Laboratory data

| compound | cohesive energy [eV per atom], lab-measured |
|---|---|
| C (Fd-3m, diamond) | 7.37 |
| Tl (hexagonal) | 1.88 |
| GaN (P63mc, wurtzite) | 4.48 |
| Cu (Fm-3m, fcc) | 3.54 |
| AlSb (enthalpy of atomisation) | 3.6 |
| BaO | 5.15 |
| Cs (standard sublimation enthalpy) | 0.79 |
| Pt (heat of sublimation at 298 K, 298 K) | 5.4 |
| Mg (corrected to 0 K, 0 K) | 1.51 |
| AlAs | 3.78 |
| CaF2 | 5.35 |
| Rb (heat of sublimation) | 0.84994 |